CdSb is characterized by a bandgap of 0.45 eV. For Na2KSb, E_g = 1.0 eV. Going from CrSb2 to Cu3YS3, the bandgap rises from 0.16 eV to 1.78 eV.